Measurements on K2HfBr6 (Fm-3m, K2PtCl6 type) yield a unit cell of a = 10.58 Å.